MgSiO3 (low-clinoenstatite) by measurement -> unit cell a = 9.6 Å, b = 8.81 Å, c = 5.17 Å
Mg3P2 (Mn2O3 type) by measurement -> unit cell a = 12.01 Å